Nb (polycrystal, bcc, cold-worked wire) by measurement -> unit cell a = 3.31 Å
NiIn (Pm-3m, β, CsCl type (B2), 50 at.% In) by measurement -> unit cell a = 3.09 Å
Cu12Sb4S13 (I-43m, tetrahedrite) by measurement -> unit cell a = 10.323 Å
LiNi0.65Co0.15Mn0.2O2 (R-3m, powder, α-NaFeO2 type) by measurement -> unit cell a = 2.875 Å, c = 14.245 Å